SrO (Fm-3m, rock salt, 298 K) | experimental | volume thermal expansion coefficient 42 10⁻⁶/K